Values from experiment

Al (standard cable-conductor value, 293 K) was studied experimentally, and its resistivity equals 2.8264 μΩ cm.
As measured, Mo (bulk) is found to have a resistivity of 5.7 μΩ cm.